Laboratory data

compound & method & superconducting temperature [K] \\
\hline
ErOs1.1Sn2.7 (Pr3Rh4Sn13 type, cP40) & experiment & 1.3 \\
EuBa2Cu3O7 (film, zero-resistance endpoint, approximate, c-axis-oriented films over 100 nm thick on MgO) & experiment & 90 \\
Bi2Sr2Ca2Cu3O10 (zero resistance) & experiment & 105 \\
YBa2(Cu0.98Ni0.02)3O7 & experiment & 83.5 \\
Mo0.97Rh0.03 (bcc) & experiment & 1.5 \\
Nb2Ir (Pm-3n, A15, off-stoichiometric A15, excess Ir on Nb sites) & experiment & 2 \\
Tl2Ba2CuO6 (optimal doping) & experiment & 88 \\
La1.94Sr0.06CuO4 & experiment & 13 \\
Na2Rb0.5Cs0.5C60 (fcc) & experiment & 8 \\
PbMo5.8Nb0.2S8 (nominal composition, Nb site uncertain) & experiment & 14 \\
K2RbC60 (fcc) & experiment & 22 \\
NbN (Fm-3m, film, B1, specimen 88, transition 15.10-14.50 K) & experiment & 14.7 \\
Ba0.6Y0.4Mo6S8 (polycrystal, Chevrel phase, hot-pressed, nominal composition) & experiment & 1.63 \\
V3Sn (Pm-3n, A15) & experiment & 4.3 \\
HgBa2Ca2Cu3O8 (powder, Hg-1223, oxygen excess delta) & experiment & 134.5 \\
Bi2Sr2Ca2Cu3O10 (Bi 2223) & experiment & 110 \\
Bi2Sr2CaCu2O8 (Bi2212, moderately underdoped) & experiment & 83 \\
LiC2 (metastable, synthesised at 30-40 kbar and quenched) & experiment & 1.9 \\
NbRhP (Pnma, C37 (Co2Si type)) & experiment & 4.08 \\
GdBa2Cu3O7 (ceramic, orthorhombic, annealed in oxygen at 400 C, 22% porous) & experiment & 90 \\
Be (film, quench-condensed, possibly amorphous) & experiment & 9 \\
Be (film, film produced below 10 K) & experiment & 9 \\
WSi0.7 & experiment & 2.84 \\
Li0.8Mn0.2Ti2O4 (Fd-3m, spinel) & experiment & 3.6 \\